[measured] LuGaMnO4 (R-3m, (1,1)-type): unit cell = c = 25.54 Å
[measured] ZnLa6Ge2S14: unit cell = c = 5.83 Å
[measured] NaBr (cubic, 298 K): unit cell = a = 5.973 Å
[measured] Gd(OH)2Cl (1s monoclinic): unit cell = b = 3.75 Å
[measured] Na5Co3F14 (powder, chiolite type, tetragonal, 298 K): unit cell = a = 7.3 Å, c = 10.21 Å
[measured] Na2MnB3P2O11(OH)(H2O)0.67 (hexagonal): unit cell = a = 11.94 Å, c = 12.098 Å
[measured] RhSb3 (CoAs3 type): unit cell = a = 9.23 Å
[measured] Sr2TiO4 (body-centred tetragonal): unit cell = a = 3.88 Å, c = 12.6 Å
[measured] Bi2Te1.52S1.48 (R-3m, 200 K): unit cell = a = 4.188 Å, c = 29.405 Å
[measured] Mo3Ga (Pm-3n, A15): unit cell = a = 4.945 Å
[measured] Ag4Pb (hexagonal): unit cell = a = 2.92 Å, c = 4.76 Å
[measured] K3UF7 (orthorhombic): unit cell = a = 6.59 Å, b = 8.3 Å, c = 7.2 Å
[measured] Mo18O52 (triclinic): unit cell = a = 8.145 Å, b = 11.89 Å, c = 21.23 Å
[measured] PbTeCl2 (kolarite): unit cell = a = 5.93 Å, b = 3.25 Å, c = 3.89 Å
[measured] K2Hg3Ge2S8 (orthorhombic): unit cell = a = 19.188 Å
[measured] CsMgCuF6 (Fd-3m, RbNiCrF6 type): unit cell = a = 10.169 Å